Laboratory data

As measured, WS2 (monolayer, CVD single layer, in the basal plane, 300 K) is found to have a thermal conductivity of 75 W/(m K).
As measured, BeO (ceramic, ceramic of density 2.80 g/cm3, 573 K) is found to have a thermal conductivity of 80 W/(m K).
Cu0.7Zn0.3 (brass, 70% Cu 30% Zn, 373.2 K) was studied experimentally, and its thermal conductivity equals 128 W/(m K).
ThO2 (sample density 9.1 g/cm3, 2000 K) was studied experimentally, and its thermal conductivity equals 2.5 W/(m K).
HfB2 (1300 K) was studied experimentally, and its thermal conductivity equals 60 W/(m K).
Al2O3 (ceramic, 99% alumina, 298 K) was studied experimentally, and its thermal conductivity equals 37 W/(m K).
As measured, ZrO2 (typical value, 373.2 K) is found to have a thermal conductivity of 1.8 W/(m K).
As measured, Zr (273 K) is found to have a thermal conductivity of 22 W/(m K).
As measured, Al3Mg2 (β, 300 K) is found to have a thermal conductivity of 34 W/(m K).
As measured, TiAl3 is found to have a thermal conductivity of 34 W/(m K).
As measured, Ca (300 K) is found to have a thermal conductivity of 190 W/(m K).
As measured, MgCO3 (magnesite, 293 K) is found to have a thermal conductivity of 4.6 W/(m K).
As measured, Cu0.890Al0.110 (293 K) is found to have a thermal conductivity of 83 W/(m K).
NaF (polycrystal, pressed at 8000 atm, 83 K) was studied experimentally, and its thermal conductivity equals 52 W/(m K).
UO2 (ceramic, 0% porosity, 673 K) was studied experimentally, and its thermal conductivity equals 6.3 W/(m K).
As measured, Cu (residual resistivity ratio 50, 300 K) is found to have a thermal conductivity of 392 W/(m K).
C (Fd-3m, diamond, approximate, 373 K) was studied experimentally, and its thermal conductivity equals 1500 W/(m K).
As measured, Cu (800 K) is found to have a thermal conductivity of 366 W/(m K).
As measured, MnO (manganosite, 298 K) is found to have a thermal conductivity of 12 W/(m K).
ZnO (approximate, gel combustion synthesis, 1073 K) was studied experimentally, and its thermal conductivity equals 9.4 W/(m K).
As measured, Ni0.78Cr0.22 (273 K) is found to have a thermal conductivity of 12 W/(m K).
ThO2 (sample density 9110 kg/m3, 400 K) was studied experimentally, and its thermal conductivity equals 10 W/(m K).
As measured, BN (adamantine, 298 K) is found to have a thermal conductivity of 760 W/(m K).
Cr (bcc, 298 K) was studied experimentally, and its thermal conductivity equals 94 W/(m K).
Sb2Se3 (doped thermoelectric material) was studied experimentally, and its thermal conductivity equals 1.4 W/(m K).
As measured, (BiS)1.2(TiS2)2 (lattice part, n-type, spark plasma sintered, 700 K) is found to have a thermal conductivity of 0.3 W/(m K).
As measured, MgO (ceramic, dense, 293 K) is found to have a thermal conductivity of 40 W/(m K).
Ag (purest, 373 K) was studied experimentally, and its thermal conductivity equals 415 W/(m K).
Cu (commercial purity C1100) was studied experimentally, and its thermal conductivity equals 400 W/(m K).
Sn (I41/amd, β-Sn (white), 300 K) was studied experimentally, and its thermal conductivity equals 67 W/(m K).
TaBe12 (polycrystal, 922 K) was studied experimentally, and its thermal conductivity equals 29 W/(m K).
As measured, ThO2 (ceramic, dense, fine-grained, typical value, 1773 K) is found to have a thermal conductivity of 2 W/(m K).